- KI (298 K): standard entropy (lab-measured) 25.4 cal/(mol K)
- Mg2TiO4 (spinel, 298 K): standard entropy (lab-measured) 24.8 cal/(mol K)
- Na5Pb2 (298 K): standard entropy (lab-measured) 81.3 cal/(mol K)
- CuO (298 K): standard entropy (lab-measured) 9.76 cal/(mol K)